Laboratory data

Experiment gives YMn2Ge2 (CeAl2Ga2 type) a unit cell of a = 4 Å, c = 10.89 Å.
Experiments find that Li1.3Al0.3Sn0.35Ti1.35(PO4)3 (R-3c, powder, NASICON-type) has a unit cell of a = 8.53 Å, c = 20.94 Å.
Experiments find that Os(NO)(NH3)4Br3 (I4mm) has a unit cell of a = 7.62 Å, c = 8.72 Å.
Experiment gives NaMg(NH2BH3)3 (powder, indexed cell, structure not solved) a unit cell of a = 17.01 Å, b = 9.43 Å, c = 9.4 Å.
Experiments find that YB4 (P4/mbm, UB4 type, 298 K) has a unit cell of a = 7.1 Å.
Experiment gives Sr(UO2)6(MoO4)7(H2O)19 a unit cell of a = 11.17 Å, b = 20.28 Å, c = 24.06 Å.
Experiment gives GaAs (F-43m, zincblende) a unit cell of a = 5.64 Å.
Experiment gives WOCl2 (monoclinic) a unit cell of a = 12.87 Å, b = 3.76 Å, c = 6.46 Å.
Experiment gives Cu3AsS4 (enargite, orthorhombic) a unit cell of a = 6.46 Å, b = 7.43 Å, c = 6.18 Å.
Experiment gives Bi2Sr2CaCu2O8 (orthorhombic Bi-2212) a unit cell of c = 30.91 Å.
Experiment gives NiV (σ, tP30) a unit cell of a = 8.99 Å.
Experiments find that LiCrO2 (R-3m, powder) has a unit cell of a = 2.9 Å, c = 14.42 Å.